Reported measurements

composition	bulk modulus (measured) [GPa]
Te (trigonal)	22
ZnO (P63mc, zincite, adiabatic)	141.1